Measured properties

## C0.39H0.61 (amorphous, film, a-C:H, rf anode PECVD, optical absorption)
Measured results
optical gap: 4.1 eV

## V2O5 (orthorhombic, optical absorption edge)
Measured results
optical gap: 2.2 eV

## Ga2O3 (C2/m, film, β, direct, from α^2 against photon energy, optical transmission)
Measured results
optical gap: 4.8 eV

## TiO2 (I41/amd, film, anatase, direct Tauc plot, deposited at 400 °C on glass, annealed at 500 °C, Tauc plot)
Measured results
optical gap: 3.27 eV

## Cu2ZnSnSe4 (film, solar cell absorber, linear extrapolation, quantum efficiency edge, 298 K)
Measured results
optical gap: 0.93 eV

## Bi5Ti3FeO15 (film, Aurivillius, direct allowed transition, approximate, polycrystalline film, optical, 298 K)
Measured results
optical gap: 3.3 eV

## ZnO (film, 2.6e+17 carriers per cm³, direct, Al-doped n-type, optical transmission)
Measured results
optical gap: 3.31 eV

## BiOBr (powder, microplates, made in water)
Measured results
optical gap: 2.58 eV

## Si (amorphous, film, evaporated film, Tauc-Lorentz fit to measured optical data)
Measured results
optical gap: 1.19 eV

## KBr (band gap or two-photon absorption threshold)
Measured results
optical gap: 7.8 eV

## In2Se3 (α, 57 nm thick nanosheet)
Measured results
optical gap: 1.43 eV

## BaTiO3 (optical absorption)
Measured results
optical gap: 3.2 eV